Laboratory data

In the laboratory, Rb2O (Fm-3m, fluorite) shows a density of 4.05 g/cm³.
In the laboratory, C (graphite, natural graphite, 293 K) shows a density of 2.25 g/cm³.
In the laboratory, K2S5O6(H2O)1.5 (orthorhombic) shows a density of 2.112 g/cm³.
In the laboratory, Ta2O5 shows a density of 8.311 g/cm³.
According to lab measurements, Ni0.6Cu0.4Fe2O4 (Fd-3m, powder, cubic spinel) has a density of 5.43 g/cm³.
In the laboratory, CsNO3 (293 K) shows a density of 3.6432 g/cm³.
In the laboratory, NaAlSi3O8 (albite, natural albite, up to 10% anorthite) shows a density of 2.62 g/cm³.
In the laboratory, CaCO3 (powder, typical pigment, from specific gravity) shows a density of 2.7 g/cm³.
According to lab measurements, C (graphite, specific gravity of mineral) has a density of 2.2 g/cm³.
According to lab measurements, Si2N2O (orthorhombic, theoretical density) has a density of 2.81 g/cm³.
In the laboratory, Na2Te (Fm-3m, fluorite) shows a density of 2.93 g/cm³.
According to lab measurements, Ca10(SiO4)3(SO4)3F2 (fluorellestadite) has a density of 3.08 g/cm³.